| formula | formation enthalpy [kcal/mol], measured |
|---|---|
| AgNO2 (rhombic) | -10 |